Values from experiment

Researchers measured NH4FeF4 (powder, for Fe, 78 K) and found that its hyperfine field is 460 kOe.

When Sm3Fe5O12 (garnet, tetrahedral site, for Fe, 303 K) is measured, the hyperfine field is 399 kOe.

When Mn4N (ε, Mn_I site, antiparallel to magnetisation, for Mn, 300 K) is measured, the hyperfine field is 110.7 kOe.

Researchers measured N2H6FeF5 (powder, for Fe, 5.5 K) and found that its hyperfine field is 371 kOe.

When MnTe (hexagonal, for Mn, 4.2 K) is measured, the hyperfine field is 437 kOe.

Researchers measured Ni (dilute implanted F impurity, low-field site, 19% of atoms, for F) and found that its hyperfine field is 17.6 kOe.

Researchers measured Li0.60Fe2.30Sb0.11O4 (spinel, octahedral site, mean of distribution, for Sb, 100 K) and found that its hyperfine field is 116 kOe.

When Fe3Ge (hexagonal, approximate, for Fe, 298 K) is measured, the hyperfine field is 240 kOe.